Values from experiment

By experiment, one obtains for Al (for Cu, 773 K) a diffusion coefficient of 4e-10 cm²/s.

Measurements on CdTe (film, self-diffusion, LPE layer grown from In solvent, so In-doped; near minimum total pressure, for Cd, 773 K) yield a diffusion coefficient of 3e-13 cm²/s.

Measurements on HgTe (interdiffusion, chalcogen saturated, extrapolated to pure compound, for Cd, 823 K) yield a diffusion coefficient of 3e-10 cm²/s.

By experiment, one obtains for Zn19Ni43Cu38 (fcc, ternary interdiffusion, main coefficient, Cu as solvent, solvent-fixed frame, for Zn, 1048 K) a diffusion coefficient of 5.1e-11 cm²/s.